composition, source, formation enthalpy [kcal/mol]
Pb(OH)2 (298 K), lab-measured, -123